Laboratory data

MgO by measurement -> Vickers hardness 745 kgf/mm²
Cu (polycrystal, native copper, annealed 1 h at 500 C) by measurement -> Vickers hardness 38 kgf/mm²
Mo0.978Ta0.022 (77 K) by measurement -> Vickers hardness 418 kgf/mm²
Al2O3 (corundum) by measurement -> Vickers hardness 2402 kgf/mm²
NiAs2 (pararammelsbergite) by measurement -> Vickers hardness 772 kgf/mm²
C (Fd-3m, (110) face, diamond, natural type Ia, 1 kg load, along <001>, 293 K) by measurement -> Vickers hardness 11000 kgf/mm²
Cu (microhardness, HV0.02) by measurement -> Vickers hardness 50 kgf/mm²
ZrO2 (ceramic, typical engineering ceramic, HV0.5) by measurement -> Vickers hardness 1250 kgf/mm²
W2C (β, 298 K) by measurement -> Vickers hardness 3000 kgf/mm²
SiC (load 0.05 kgf) by measurement -> Vickers hardness 3500 kgf/mm²
CaWO4 (I41/a, ceramic, scheelite, 88.9% dense, microcracked, solid-state powder sintered at 1300 C) by measurement -> Vickers hardness 192 kgf/mm²
Pu3Ge by measurement -> Vickers hardness 360 kgf/mm²
Al25.5Co9Cr35Fe10Mn15.5Ni5 (nominal composition) by measurement -> Vickers hardness 628 kgf/mm²
Ni2B (load 0.05 kgf, 293 K) by measurement -> Vickers hardness 1158 kgf/mm²
CrSi2 (HV 0.10 (0.1 kgf load)) by measurement -> Vickers hardness 1150 kgf/mm²
Ti (powder, commercially pure, gas-atomized spherical powder) by measurement -> Vickers hardness 141 kgf/mm²
Cr23C6 (complex cubic, 50 g load) by measurement -> Vickers hardness 1650 kgf/mm²
Sn by measurement -> Vickers hardness 10 kgf/mm²
W (soft condition) by measurement -> Vickers hardness 250 kgf/mm²
ZrO2 (P21/c, baddeleyite (monoclinic)) by measurement -> Vickers hardness 1200 kgf/mm²
NbC (carbide grains in as-cast high-chromium white iron, 3.98% Nb, 298 K) by measurement -> Vickers hardness 2333 kgf/mm²
Cr3Si2 by measurement -> Vickers hardness 1280 kgf/mm²
Ni0.75W0.25 (amorphous, film, as electrodeposited) by measurement -> Vickers hardness 770 kgf/mm²
Cr3C2 (approximate) by measurement -> Vickers hardness 2700 kgf/mm²